Reported measurements

compound & method & Vickers hardness [kgf/mm²] \\
\hline
Rh0.205Pd0.795 (HV 5) & experiment & 138 \\
Mo (unstrained surface) & experiment & 170 \\